Laboratory data

Experiments find that Ni (99.6% Ni, 298 K) has a density of 8890 kg/m³.